| composition | bond length [Å], measured |
|---|---|
| PuAl2 (Fd-3m, Cu2Mg type, for Al-Al) | 2.771 |
| NaH (for Na-H) | 2.45 |